Measured properties

compound, source, piezoelectric coefficient d33 [pC/N]
"Pb(Zn0.3333Nb0.6667)O3 (rhombohedral, poled along the measured direction, along [111])", measured, 83
"K0.8Na0.2NbO3 (poled along [001]C, along [001], 298 K)", measured, 110
"Na0.5K0.5NbO3 (ceramic, poled, low signal, 298 K)", measured, 127
"Na0.4418Bi0.4418Ba0.0564Sr0.06TiO3 (ceramic, perovskite, poled ceramic, 298 K)", measured, 180
"K0.95Li0.05Ta0.22Nb0.78O3 (approximate value, poled along [001])", measured, 260
"AgGaGe2.2S1.6Se4.8 (effective coefficient, 302 K)", measured, 21.9
"K0.46Na0.46Li0.08Nb0.92Bi0.08O3 (ceramic, perovskite, pressureless sintered ceramic)", measured, 83
"Pb0.99Mo0.01Zr0.62Ti0.37O3 (ceramic, sintered in air, poled at 4 MV/m)", measured, 108